Measured properties

formula	density (experimental) [g/cm³]
As2S3 (amorphous, 290 K)	3.27
Ba(OH)2 (monoclinic)	4.495
In (I4/mmm, face-centred tetragonal, 293.2 K)	7.3
NaI (nominal density)	3.67
Pb21Sb23S55Cl (dadsonite, measured specific gravity)	5.68
Sn (white (β), 298 K)	7.28
Rb (80 K)	1.607
Cu2CoGeSe4 (orthorhombic, calculated from X-ray cell)	5.58
BN (cubic (c-BN))	3.49
Sm	7.537
PuF3 (298 K)	9.35
In2Te3 (α, 300 K)	5.79